## UO2 (O/U 2.00, 9.6% porosity, 1070 K)
Experimental results
thermal conductivity: 3 W/(m K)